Experimental results

Researchers measured SiO2 (amorphous, fused silica, 298 K) and found that its Young's modulus is 70 GPa.

Researchers measured Fe (polycrystal, hot-rolled ingot iron) and found that its Young's modulus is 207 GPa.

When Zr (α) is measured, the Young's modulus is 90 GPa.

When Si (film, polysilicon MEMS layer) is measured, the Young's modulus is 149 GPa.

Researchers measured Al2O3 (bulk form) and found that its Young's modulus is 390 GPa.

When SiC (ceramic, β, sintered, 94% dense, 298 K) is measured, the Young's modulus is 376 GPa.

Researchers measured SiC (whisker, tensile) and found that its Young's modulus is 490 GPa.

When Fe (Im-3m, polycrystal, bcc, average value, 298 K) is measured, the Young's modulus is 197 GPa.

When ZrC (film) is measured, the Young's modulus is 228 GPa.

Researchers measured WN (film) and found that its Young's modulus is 274 GPa.

When Cd is measured, the Young's modulus is 55 GPa.

Researchers measured TaC (cubic face-centered) and found that its Young's modulus is 500 GPa.